{"formula": "BP (at 589 nm)", "source": "experimental", "refractive index": 3.1}